CdSe (F-43m, zincblende) was studied experimentally, and its unit cell equals a = 6.1 Å.
Si3N4 (P63/m, β) was studied experimentally, and its unit cell equals a = 7.618 Å, c = 2.915 Å.
As measured, NiO (Li-doped, 5.31% Ni3+) is found to have a unit cell of a = 4.168 Å.
As measured, Na4P2O6(H2O)10 (monoclinic) is found to have a unit cell of a = 16.82 Å, b = 6.96 Å, c = 14.5 Å.
As measured, Ba2Fe30O46 (X-type hexaferrite) is found to have a unit cell of a = 5.88 Å, c = 84.11 Å.
As measured, YbI3 (R-3, BiI3 type) is found to have a unit cell of a = 7.434 Å, c = 20.72 Å.
LiAlPO4F (amblygonite) was studied experimentally, and its unit cell equals a = 6.645 Å, b = 7.733 Å, c = 6.919 Å.
As measured, DyNi4As2 (P42/mnm, Fe4ZrSi2 type) is found to have a unit cell of a = 7.239 Å, c = 3.76 Å.
As measured, TiBe2 (Fd-3m, cubic Laves phase, at low temperature) is found to have a unit cell of a = 6.453 Å.
TbCoAl (P63/mmc, MgZn2 type) was studied experimentally, and its unit cell equals a = 5.37 Å, c = 8.512 Å.
Sr(Ga0.5Nb0.5)O3 was studied experimentally, and its unit cell equals a = 3.946 Å.
As measured, YBa2Cu3O7 (film, orthorhombic, oxygen-deficient O7-x, x not stated; film composition Y0.91Ba2Cu3) is found to have a unit cell of a = 3.821 Å, b = 3.9 Å, c = 11.68 Å.
As measured, Mn (γ, face-centred tetragonal cell, electrolytic, 298 K) is found to have a unit cell of a = 3.782 Å.
As measured, Li1.1Nb0.9O1.9 (P63/mmc, powder, oxygen-deficient, O content from refined occupancy, 298 K) is found to have a unit cell of a = 2.904 Å, c = 10.456 Å.
As measured, CsOs2O6 (β-pyrochlore) is found to have a unit cell of a = 10.149 Å.
PbS (cubic, 298 K) was studied experimentally, and its unit cell equals a = 5.93 Å.
CeO2 (Fm-3m, powder, minor phase in V-Ti-Cr-Fe alloy) was studied experimentally, and its unit cell equals a = 5.409 Å.
Cr2O3 (R-3c, corundum) was studied experimentally, and its unit cell equals a = 4.957 Å, c = 13.584 Å.
As measured, Fe2P2O7 (triclinic primitive cell, Z=1) is found to have a unit cell of a = 5.517 Å, b = 5.255 Å, c = 4.488 Å.
As measured, Sm (rhombohedral, equivalent hexagonal cell, 297 K) is found to have a unit cell of a = 3.629 Å, c = 26.207 Å.
Cu2GeS3 (tetragonal ZnS-type) was studied experimentally, and its unit cell equals a = 5.32 Å, c = 10.41 Å.
BC2N (cubic) was studied experimentally, and its unit cell equals a = 3.6 Å.
NdCo4B4 (298 K) was studied experimentally, and its unit cell equals c = 3.822 Å.
As measured, Fe0.3Cr0.7I2 (CrI2(I) type, monoclinic) is found to have a unit cell of a = 7.388 Å, b = 3.965 Å, c = 7.41 Å.